By experiment, one obtains for InP (2p, n-type, thiourea/ammonia-treated surface, for P) a core-level binding energy of 128.8 eV.
Measurements on Se (Se 3p3/2, for Se) yield a core-level binding energy of 159.9 eV.
Measurements on Ru (M4, for Ru) yield a core-level binding energy of 284 eV.
By experiment, one obtains for Rh2O3 (3d5/2, for Rh) a core-level binding energy of 308.7 eV.